Measured properties

Ca2PO4OH(H2O)2 (isoclasite) was studied experimentally, and its density equals 2.9 g/cm³.
As measured, RaBr2 (given as specific gravity) is found to have a density of 5.8 g/cm³.